Researchers measured CdS (hexagonal, 298 K) and found that its zone-centre LO phonon is 302 cm⁻¹.
When Al0.44Ga0.56As (AlAs-like mode) is measured, the zone-centre LO phonon is 385 cm⁻¹.
When KBr (at 77 or 295 K) is measured, the zone-centre LO phonon is 163 cm⁻¹.
When CaF2 is measured, the zone-centre LO phonon is 479 cm⁻¹.
Researchers measured AlN (P63mc, wurtzite, E1) and found that its zone-centre LO phonon is 916 cm⁻¹.
When AlN (wurtzite, E1, extrapolated to 0 K, 0 K) is measured, the zone-centre LO phonon is 915 cm⁻¹.
When ZnO (P63mc, wurtzite, E1 (E perpendicular to c)) is measured, the zone-centre LO phonon is 583 cm⁻¹.
Researchers measured ZnSe (film, 40 nm MBE film on GaAs(110)) and found that its zone-centre LO phonon is 252 cm⁻¹.
Researchers measured SrCl2 (Fm-3m, fluorite) and found that its zone-centre LO phonon is 243 cm⁻¹.
When ZnO (E1) is measured, the zone-centre LO phonon is 595 cm⁻¹.
When AlN (F-43m, zincblende) is measured, the zone-centre LO phonon is 902 cm⁻¹.